Laboratory data

Q: What band gap has been measured for CrVO4 (phase II)?
A: 2.6 eV.

Task: give the experimental result for Tl2SnTe5 (Seebeck curve shape).
Answer: band gap 0.25 eV

Task: give the experimental result for ZnS (cubic, direct).
Answer: band gap 3.6 eV

Task: give the experimental result for CuGaSe2 (0 K).
Answer: band gap 1.72 eV

Q: What band gap has been measured for In0.47Ga0.53As?
A: 0.75 eV.

Q: What band gap has been measured for SiC (α, indirect, 300 K)?
A: 3.0 eV.

Task: give the experimental result for SrZnSnSe4 (orthorhombic).
Answer: band gap 1.82 eV

Q: What band gap has been measured for PbI2 (P-3m1, hexagonal)?
A: 2.57 eV.

Q: What band gap has been measured for Na2SrSnS4 (trigonal)?
A: 3.12 eV.

Q: What band gap has been measured for Cu2ZnGeSe4 (tetragonal)?
A: 1.63 eV.

Task: give the experimental result for K2MnGe2Se6 (tetragonal).
Answer: band gap 2.0 eV

Q: What band gap has been measured for CuInSe2 (film, electrodeposited layer, approximate value)?
A: 1.0 eV.

Task: give the experimental result for ZnO (P63mc, wurtzite, optical).
Answer: band gap 3.3 eV

Q: What band gap has been measured for CrSi2 (P6222, C40, from electrical measurements)?
A: 0.35 eV.

Q: What band gap has been measured for ZnO (n-type)?
A: 3.37 eV.

Q: What band gap has been measured for SiC (4H)?
A: 3.21 eV.

Q: What band gap has been measured for Ru2Si3 (Pbcn, orthorhombic)?
A: 1.04 eV.

Q: What band gap has been measured for WO3?
A: 2.75 eV.

Task: give the experimental result for CuGaTe2 (I-42d, chalcopyrite).
Answer: band gap 1.18 eV

Q: What band gap has been measured for CsHgGdSe3 ((010) face, orthorhombic)?
A: 2.54 eV.

Task: give the experimental result for SiC (P63mc, 4H, indirect, exciton energy gap, optical transmission, 77 K).
Answer: band gap 3.26 eV

Q: What band gap has been measured for AgGaGe5Se12 (orthorhombic)?
A: 2.13 eV.

Q: What band gap has been measured for Sm2Ti2S2O5?
A: 2.13 eV.

Task: give the experimental result for GaSb (direct).
Answer: band gap 0.81 eV